Values from experiment

Researchers measured PbTiO3 (average, range spans the Curie temperature, 373 to 873 K) and found that its linear thermal expansion coefficient is -5.4 10⁻⁶/K.
When TiC (CVD coating material, 298 K) is measured, the linear thermal expansion coefficient is 7.6 10⁻⁶/K.
Researchers measured GaAs and found that its linear thermal expansion coefficient is 6.6 10⁻⁶/K.
When UO2 (ceramic, pellets, 295 to 1275 K) is measured, the linear thermal expansion coefficient is 11 10⁻⁶/K.
When MoSi2 (273 to 1273 K) is measured, the linear thermal expansion coefficient is 8.4 10⁻⁶/K.
Researchers measured GdVO4 (I41/amd, approximate literature average, along c) and found that its linear thermal expansion coefficient is 10 10⁻⁶/K.
Researchers measured Fe (ferrite) and found that its linear thermal expansion coefficient is 12 10⁻⁶/K.
When Nb (873 K) is measured, the linear thermal expansion coefficient is 7.9 10⁻⁶/K.
Researchers measured SiO2 (amorphous, Type I, electrically fused quartz, 273 to 573 K) and found that its linear thermal expansion coefficient is 0.55 10⁻⁶/K.
When LiH (373 K) is measured, the linear thermal expansion coefficient is 40 10⁻⁶/K.
Researchers measured Ga1.2In0.8Se3 (hexagonal, along c, 300 to 1100 K) and found that its linear thermal expansion coefficient is 7.8 10⁻⁶/K.
Researchers measured Ge (100 K) and found that its linear thermal expansion coefficient is 2.5 10⁻⁶/K.
Researchers measured TiO2 (ceramic, rutile) and found that its linear thermal expansion coefficient is 9.2 10⁻⁶/K.
When NbC (293 to 3173 K) is measured, the linear thermal expansion coefficient is 8 10⁻⁶/K.
When Zr (β, 1400 K) is measured, the linear thermal expansion coefficient is 10 10⁻⁶/K.
When Ca0.015Mg0.305Fe0.68SiO3 (clinohypersthene, along a, 293 to 973 K) is measured, the linear thermal expansion coefficient is 16 10⁻⁶/K.